## Pt (polycrystal, 900 K)
Measured results
resistivity: 32 μΩ cm